Laboratory data

formula, source, unit cell
"Cs2RbWO3F3 (Fm-3m, cubic Fm-3m)", lab-measured, a = 9.305 Å
HoS (cubic), lab-measured, a = 5.457 Å
NaClO4(H2O), lab-measured, "a = 15.555 Å, b = 5.544 Å, c = 11.063 Å"
"LiAlSi2O6(H2O) (bikitaite, triclinic)", lab-measured, "a = 8.606 Å, b = 4.953 Å, c = 7.599 Å"
"TlOF (I213, cubic)", lab-measured, a = 10.773 Å
"(NH4)2SO4 (low-temperature ferroelectric, P21cn setting, 219.5 K)", lab-measured, "a = 5.956 Å, b = 10.569 Å, c = 7.83 Å"
"(La0.7Sr0.3)0.9CoO3 (powder, rhombohedral perovskite, hexagonal axes, oxygen content 3-delta)", lab-measured, "a = 5.416 Å, c = 13.29 Å"
"Hg0.8W0.2Ba2CuO4.4 (powder, 1201)", lab-measured, "a = 3.871 Å, c = 9.416 Å"
FeSiO3 (orthorhombic ferrosilite), lab-measured, "a = 18.41 Å, b = 9.08 Å, c = 5.24 Å"
"CeO2 (film, 120 nm film on sapphire, strain relaxed)", lab-measured, c = 5.39 Å
YbS (cubic), lab-measured, a = 5.696 Å
"LiTiVO4 (Fd-3m, spinel)", lab-measured, a = 8.35 Å
"Ba0.95Sr0.05Ti0.9Zr0.1O3 (Pm-3m, ceramic, cubic perovskite)", lab-measured, a = 4.025 Å
"CoTa2O6 (P42/mnm, tetragonal, FeTa2O6 type)", lab-measured, "a = 4.74 Å, c = 9.18 Å"
"(CuCl)LaNb2O7 (powder, tetragonal layered perovskite)", lab-measured, "a = 3.879 Å, c = 11.728 Å"
"La2Li0.5Co0.5O4 (I4/mmm, K2NiF4 type)", lab-measured, "a = 3.784 Å, c = 12.624 Å"